{"formula": "Al2O3 (polycrystal, MgO-doped, extrinsic, lattice diffusion inferred from creep, for Al)", "source": "experimental", "activation energy of diffusion [kJ/mol]": 577}
{"formula": "Ti (polycrystal, β, first term (Q1) of two-exponential fit, for Ni, 1203 to 1923 K)", "source": "experimental", "activation energy of diffusion [kJ/mol]": 219.8}
{"formula": "Cr0.15Fe0.85 (interdiffusion, for Cr-Fe, 984 to 1124 K)", "source": "experimental", "activation energy of diffusion [kJ/mol]": 280.4}
{"formula": "Mg2SiO4 (Pnma, olivine, for O)", "source": "experimental", "activation energy of diffusion [kJ/mol]": 295}
{"formula": "CaTiSiO5 (titanite, for He)", "source": "experimental", "activation energy of diffusion [kJ/mol]": 187}
{"formula": "Se (hexagonal, for Se, in the basal plane, 425 to 488 K)", "source": "experimental", "activation energy of diffusion [kJ/mol]": 135.1}
{"formula": "PbS (for Cu, 673 to 1173 K)", "source": "experimental", "activation energy of diffusion [kJ/mol]": 29.7}
{"formula": "KBr (infinite dilution, for Tl, 793 to 973 K)", "source": "experimental", "activation energy of diffusion [kJ/mol]": 99.5}
{"formula": "Cu (for Cu)", "source": "experimental", "activation energy of diffusion [kJ/mol]": 213}
{"formula": "Fe (carburization, for C, 1100 to 1400 K)", "source": "experimental", "activation energy of diffusion [kJ/mol]": 120}
{"formula": "Cr0.047Ni0.953 (polycrystal, for Cr, 1223 to 1473 K)", "source": "experimental", "activation energy of diffusion [kJ/mol]": 292.1}
{"formula": "Fe (γ (austenite), for Fe)", "source": "experimental", "activation energy of diffusion [kJ/mol]": 284.2}
{"formula": "Na (polycrystal, for Ag, 298 to 351 K)", "source": "experimental", "activation energy of diffusion [kJ/mol]": 21.39}
{"formula": "Nb0.30Ti0.70 (polycrystal, for U, 1173 to 1673 K)", "source": "experimental", "activation energy of diffusion [kJ/mol]": 235.7}
{"formula": "V (for V)", "source": "experimental", "activation energy of diffusion [kJ/mol]": 317}
{"formula": "Al0.9675Zn0.0211Mg0.0114 (polycrystal, for Zn, 688 to 848 K)", "source": "experimental", "activation energy of diffusion [kJ/mol]": 119.5}